Reported measurements

Q: What unit cell has been measured for CdTlTe2 (trigonal (α))?
A: a = 3.89 Å, c = 7.22 Å.

Q: What unit cell has been measured for Sm2S3 (I-43d, film, Th3P4 type)?
A: a = 8.44 Å.

Q: What unit cell has been measured for Al2O3 (ι, orthorhombic)?
A: a = 7.59 Å.

Q: What unit cell has been measured for VO(HPO4)(H2O)4?
A: a = 6.379 Å, b = 8.921 Å, c = 13.462 Å.

Q: What unit cell has been measured for LaScO3 (orthorhombic perovskite, 298 K)?
A: a = 5.678 Å, b = 5.787 Å, c = 8.098 Å.

Q: What unit cell has been measured for Bi4(Ti0.99Mn0.01)3O12 (ceramic, orthorhombic)?
A: a = 5.443 Å, b = 5.408 Å, c = 32.807 Å.

Q: What unit cell has been measured for K2Zn5Fe4(SO4)12(H2O)18 (Fd-3c, zincovoltaite)?
A: a = 27.18 Å.

Task: give the experimental result for TiAl (P4/mmm, L1_0).
Answer: unit cell a = 4.004 Å

Q: What unit cell has been measured for Ti0.9VFe0.1?
A: a = 3.09 Å.

Task: give the experimental result for Cs2Mg(MoO4)2(H2O)4.
Answer: unit cell a = 7.387 Å, b = 11.461 Å, c = 9.409 Å

Task: give the experimental result for Eu3S4 (300 K).
Answer: unit cell a = 8.532 Å

Task: give the experimental result for B44Al3C2 (P42/nnm, diamond-type boron, tetragonal).
Answer: unit cell a = 12.55 Å, c = 10.18 Å

Q: What unit cell has been measured for Na2Nb3S6 (P63/mmc, powder, LiNbS2 type)?
A: a = 3.366 Å, c = 14.52 Å.

Task: give the experimental result for BaLaFeO4 (I4/mmm, powder, K2NiF4 type).
Answer: unit cell a = 3.914 Å, c = 13.175 Å

Q: What unit cell has been measured for Ca2SnAl2Si6O18(OH)2(H2O)2 (eakerite)?
A: a = 15.829 Å, b = 7.721 Å, c = 7.438 Å.

Q: What unit cell has been measured for LiNbO3 (hexagonal)?
A: a = 5.15 Å, c = 13.86 Å.